| compound | unit cell, measured |
|---|---|
| As2S3 (orpiment (D5f)) | a = 11.46 Å, b = 9.56 Å |
| CrO2 (tetragonal) | a = 4.422 Å, c = 2.918 Å |
| NdNi3.55Co0.75Mn0.4Al0.3 | a = 4.999 Å, c = 4.022 Å |
| Gd3Fe28.0Cr1.0H4.2 (powder) | a = 10.664 Å, b = 8.58 Å, c = 9.724 Å |
| Cs4Sn4Se10(H2O)3.2 (triclinic) | a = 7.235 Å, b = 9.468 Å, c = 11.235 Å |
| NdCr2Al20 (Fd-3m, CeCr2Al20 type) | a = 14.41 Å |
| TbInAu2 (Fm-3m, Heusler type, cubic cell doubled relative to CsCl cell, 298 K) | a = 6.913 Å |
| Bi2Sr2CaCu2O8 (O2 annealed, oxygen content 8+δ) | a = 5.408 Å, b = 5.413 Å, c = 30.81 Å |
| Pt3Si (α, low-temperature, GePt3 type) | a = 7.702 Å, b = 7.765 Å, c = 7.765 Å |
| Ge (face centered cubic) | a = 5.66 Å |
| AuIn2 (Fm-3m, CaF2 type) | a = 6.51 Å |
| (NH4)2SeCl6 (Fm-3m, K2PtCl6 type (J1_1)) | a = 9.96 Å |
| PbGa6Te10 (rhombohedral) | c = 17.718 Å |
| TiSi2 (orthorhombic) | a = 8.267 Å |
| CrTiNdO5 (powder) | a = 7.56 Å, b = 8.67 Å, c = 5.8 Å |
| NdMnO3 (orthorhombic, Pbnm setting) | a = 5.38 Å, b = 5.854 Å, c = 7.557 Å |